In the laboratory, Cs2PoCl6 shows a refractive index of 1.9.